- Hf: melting point (lab-measured) 2225 °C
- GaPr (incongruent): melting point (lab-measured) 1044 °C
- AgGaP2Se6 (congruent): melting point (lab-measured) 450 °C
- K3NbO4 (congruent): melting point (lab-measured) 950 °C
- Kr (fcc): melting point (lab-measured) -156 °C
- Ga3Te3Cl (congruent): melting point (lab-measured) 718 °C
- Tl2S (carlinite): melting point (lab-measured) 449 °C
- Cr2O3 (approximate): melting point (lab-measured) 2275 °C